Researchers measured ZrO2 (UV-Vis Tauc plot) and found that its optical gap is 4.91 eV.

Researchers measured InN (P63mc, film, 7e+20 carriers per cm³, wurtzite, direct, Burstein-Moss shifted, oxygen-containing film, optical transmission) and found that its optical gap is 1.99 eV.

When AgInSe2 (I-42d, film, chalcopyrite, direct allowed, substrate at 473 K, 9 nm crystallites, optical absorption) is measured, the optical gap is 1.19 eV.

Researchers measured K6Sb12O18(SbSe3)2 (cetineite, photoconductivity onset, 298 K) and found that its optical gap is 2.1 eV.

Researchers measured Bi2Se3 (Sb2Te3 type, n-type, corrected for free carriers and Burstein shift, optical transmission and reflection, in the basal plane) and found that its optical gap is 0.21 eV.

When ZnO (film, polycrystalline sputtered film, absorption edge) is measured, the optical gap is 3.2 eV.

Researchers measured SiO2 (amorphous, approximate absorption edge, 298 K) and found that its optical gap is 9.0 eV.

When Ga2S3 (α, 300 K) is measured, the optical gap is 2.85 eV.

Researchers measured Zn0.65Mg0.35O (Fm-3m, film, rocksalt, approximate, optical transmission) and found that its optical gap is 4.9 eV.

Researchers measured CdSe0.45Te0.55 (P63mc, film, wurtzite, RF sputtered polycrystalline film on quartz glass, transmittance spectra) and found that its optical gap is 1.23 eV.

When CdTe (film, direct, laser-synthesised polycrystalline film, optical transmission) is measured, the optical gap is 1.45 eV.

When Bi2Se3 (film, direct allowed, nanocrystalline chemically deposited film, ATR absorption, 298 K) is measured, the optical gap is 0.35 eV.

Researchers measured Si0.8Ge0.2 (amorphous, film, hydrogenated (a-Si1-xGex:H), glow discharge) and found that its optical gap is 1.62 eV.

When ZnS (optical width of forbidden band) is measured, the optical gap is 3.7 eV.

When SiC (P63mc, 6H, from absorption edge, optical transmission, 298 K) is measured, the optical gap is 3.0 eV.

When CdS (film, chemical bath deposited in magnetic field, smaller grains) is measured, the optical gap is 2.51 eV.

Researchers measured In0.83Ga0.17O (film, 10 nm ALD film, formula gives cation ratio only, oxygen content nominal) and found that its optical gap is 3.68 eV.

Researchers measured ZnS (film, electrodeposited from alkaline bath, optical transmission spectra) and found that its optical gap is 3.7 eV.

Researchers measured TlSe (tetragonal, fundamental absorption edge, infrared transmission, 300 K) and found that its optical gap is 0.8 eV.

When NaCl (table mostly from optical gaps) is measured, the optical gap is 7.3 eV.

When Cu3SnS4 (I-42m, film, tetragonal, Tauc plot, 298 K) is measured, the optical gap is 1.47 eV.

When Ga2O3 (β, direct absorption edge, E parallel to a, undoped, (001) crystal, polarized transmittance, along a, 298 K) is measured, the optical gap is 4.55 eV.

Researchers measured ZnO (P63mc, film, wurtzite, direct, doped 1 at.% Ta, sputtered at 150 C, optical absorption) and found that its optical gap is 3.32 eV.

When As42Se58 (amorphous, photon energy where absorption coefficient is about 8 cm-1, optical transmission, 298 K) is measured, the optical gap is 1.49 eV.